- Fe3Al2Si3O12 (Ia-3d, garnet, 300 K): volume thermal expansion coefficient (experimental) 15.8 10⁻⁶/K
- Ca3Mg(SiO4)2 (merwinite, 300 K): volume thermal expansion coefficient (experimental) 29.8 10⁻⁶/K
- CaCO3 (Pnma, aragonite, 298 K): volume thermal expansion coefficient (experimental) 61.9 10⁻⁶/K
- C (P63/mmc, graphite, approximate value, 298 K): volume thermal expansion coefficient (experimental) 25 10⁻⁶/K
- Al (873 K): volume thermal expansion coefficient (experimental) 113 10⁻⁶/K
- TlCl (Pm-3m, CsCl type, 300 K): volume thermal expansion coefficient (experimental) 157.5 10⁻⁶/K
- Pb (600 K): volume thermal expansion coefficient (experimental) 108 10⁻⁶/K
- LiBr (mean over range printed as 0-79 C): volume thermal expansion coefficient (experimental) 140 10⁻⁶/K
- Mg3Al2Si3O12 (pyrope, 298 K): volume thermal expansion coefficient (experimental) 22.519 10⁻⁶/K
- MgAl2O4 (spinel, 1500 K): volume thermal expansion coefficient (experimental) 31 10⁻⁶/K
- MnO (Fm-3m, manganosite, 293 to 1123 K): volume thermal expansion coefficient (experimental) 34.5 10⁻⁶/K
- PbZrO3 (Pm-3m, cubic perovskite, 1000 K): volume thermal expansion coefficient (experimental) 32 10⁻⁶/K